composition	unit cell (measured)
AlF3 (rhombohedral, hexagonal axes)	c = 12.46 Å
Pb6Cr(CrO4)2(SO4)(OH)7FCl (evanichite, trigonal)	c = 9.62 Å
SmN (Fm-3m, NaCl type)	a = 5.05 Å
Ba (Im-3m, bcc, 299 K)	a = 5.01 Å